Researchers measured K2S2O8 (P-1, at 589 nm, triclinic, middle principal value) and found that its refractive index is 1.4669.